Laboratory data

compound	defect level above the valence band (experimental) [eV]
ZnSe0.5Te0.5 (acceptor, for Zn vacancy)	0.035